Experiments find that BaO (Fm-3m, NaCl structure) has a density of 6 g/cm³.
Experiment gives FeAsO4(H2O)2 (Pbca, scorodite, calculated from cell) a density of 3.3 g/cm³.
Experiment gives NH4Gd(SO4)2(H2O)4 (298 K) a density of 2.7 g/cm³.
Experiments find that KCl (cubic, 298 K) has a density of 2 g/cm³.
Experiment gives TiO2 (I41/amd, anatase, typical average for mineral) a density of 3.9 g/cm³.
Experiment gives TiSi2 (Fddd, C54, calculated from lattice constants) a density of 4.1 g/cm³.
Experiments find that KI (cubic, given as specific gravity) has a density of 3.1 g/cm³.
Experiments find that MgH2 (P42/mnm, β, rutile, from unit cell) has a density of 1.4 g/cm³.
Experiment gives ZnSO4(H2O)6 a density of 2.1 g/cm³.
Experiments find that Al2O3 (ceramic, 99% Al2O3 ceramic, specific gravity) has a density of 3.9 g/cm³.
Experiments find that Co67Ni3Fe4Mo2B12Si12 (amorphous) has a density of 7.8 g/cm³.
Experiments find that Al(UO2)2(VO4)2(OH)(H2O)8 (metavanuralite) has a density of 3.7 g/cm³.
Experiment gives CuAl6(PO4)4(OH)8(H2O)4 (P-1, turquoise, calculated from X-ray cell) a density of 2.9 g/cm³.
Experiments find that Na0.4Ca0.6Al1.6Si2.4O8 (labradorite, specific gravity) has a density of 2.7 g/cm³.
Experiments find that NaCa3(UO2)(SO4)(CO3)3F(H2O)10 (schröckingerite) has a density of 2.5 g/cm³.
Experiments find that Gd (hexagonal) has a density of 7.9 g/cm³.
Experiment gives PtAs2 (Pa-3, sperrylite, pyrite type, natural mineral, specific gravity relative to water at 4 C, 292.65 K) a density of 11 g/cm³.
Experiments find that BP has a density of 3 g/cm³.
Experiment gives RaCl2 a density of 4.9 g/cm³.
Experiment gives SrB6 (cubic, theoretical density) a density of 3.4 g/cm³.
Experiments find that Pu0.934Ga0.066 (δ, 573 K) has a density of 16 g/cm³.
Experiments find that Y2Fe14B (X-ray density) has a density of 7 g/cm³.
Experiment gives Ir (Fm-3m, fcc, from unit cell) a density of 23 g/cm³.
Experiments find that SiC (whisker, printed as specific gravity) has a density of 3.2 g/cm³.